[measured] Mg1.1Fe1.8Ti0.1O4 (Fd-3m, polycrystal, spinel, quenched from 1200 C): Curie temperature = 560 K
[measured] Nd1.1Fe4B4: Curie temperature = 10 K
[measured] Gd0.8Dy0.2: Curie temperature = 264 K
[measured] V0.1Cr0.8Mn0.1Te: Curie temperature = 330 K